KAlSi3O8 (at 589 nm, adularia, mineral) | measured | refractive index 1.5
Tm3Al5O12 (Ia-3d, at 589 nm, garnet) | measured | refractive index 1.9
Mg2Si2O6 (Pbca, at 589 nm, enstatite, least principal value) | measured | refractive index 1.7
CaP2O6 (amorphous, at 589 nm) | measured | refractive index 1.5
Cr (at 409 nm, 298 K) | measured | refractive index 1.5
CaTiSiO5 (at 589 nm, sphene, least principal value) | measured | refractive index 1.9
LiNbO3 (at 600 nm, grown from stoichiometric melt, Li/Nb = 1.000, along c, 293 K) | measured | refractive index 2.2
LiCl (at 589 nm, 298 K) | measured | refractive index 1.7
LiIO3 (at 347 nm, along c, 293 K) | measured | refractive index 1.8
HgO (at 671 nm, montroydite, greatest principal value) | measured | refractive index 2.6
NaAlSi3O8 (at 589 nm, analbite, middle principal value) | measured | refractive index 1.5
NaBeSi3O7(OH) (at 589 nm, eudidymite, greatest principal value) | measured | refractive index 1.6
CaTiOSiO4 (at 589 nm, titanite, natural, 40.89% TiO2, no Fe2O3 or Al2O3, least principal value) | measured | refractive index 1.9
Ca5CO3(SiO4)2 (at 589 nm, β, least principal value) | measured | refractive index 1.6
LiF (at 633 nm) | measured | refractive index 1.4
Yb0.08Y0.92Al3(BO3)4 (at 706.25 nm, 8 at.% Yb on Y site, along c) | measured | refractive index 1.7